Reported measurements

- Pd5B2 (Pd5B2 type, monoclinic): unit cell (experimental) a = 12.79 Å, b = 4.96 Å, c = 5.47 Å
- Rb2CoF4 (I4/mmm, K2NiF4 type): unit cell (experimental) a = 4.13 Å, c = 13.67 Å
- B13As2: unit cell (experimental) a = 6.14 Å, c = 11.89 Å
- GaN (F-43m, zincblende, grown from Na-Ga melt): unit cell (experimental) a = 4.5 Å
- Ba2TiSi2O8 (film, tetragonal, sol-gel film on Si(100), annealed at 750 C, 298 K): unit cell (experimental) a = 8.39 Å, c = 5.14 Å
- Mn0.765Ga0.235 (fcc, quenched from 850 °C, 298 K): unit cell (experimental) a = 3.74 Å
- Ca4PtO6 (R-3c, K4CdCl6 type): unit cell (experimental) a = 9.33 Å, c = 11.26 Å
- MnWO4 (MgWO4 type): unit cell (experimental) a = 4.8 Å, b = 5.8 Å, c = 5 Å
- TmFeZn10O13 (P63/mmc, (1,10)-type): unit cell (experimental) a = 3.29 Å, c = 63.74 Å
- NiTi (B19′ martensite): unit cell (experimental) a = 4.65 Å, b = 4.11 Å, c = 2.9 Å
- PrB8O11(OH)5: unit cell (experimental) a = 9.85 Å, b = 14.16 Å, c = 7.93 Å
- CdSnSBr2 (orthorhombic): unit cell (experimental) a = 4.06 Å, b = 13.75 Å, c = 9.62 Å
- Ba10(V0.60Mn0.40O4)6F2 (P63/m, apatite): unit cell (experimental) a = 10.37 Å, c = 7.85 Å
- Ni72.7Ge24.2C3.1 (face-centered cubic T3BCx carbide): unit cell (experimental) a = 3.57 Å
- (NH4)Zr2(PO4)3 (powder, rhombohedral, kosnarite type): unit cell (experimental) a = 8.68 Å, c = 24.29 Å
- Na (Im-3m, bcc, low-temperature value, near 0 K): unit cell (experimental) a = 4.22 Å